Reported measurements

formula, source, unit cell
"CaB6 (Pm-3m, D2_1)", measured, a = 4.154 Å
(Hg2)5(OH)4(NO3)6 (triclinic cell), measured, "a = 9.99 Å, b = 9.091 Å, c = 7.657 Å"
"PbO (red, tetragonal)", measured, c = 5 Å
Y(OH)2Cl (2s orthorhombic Ln(OH)2Cl type), measured, b = 3.62 Å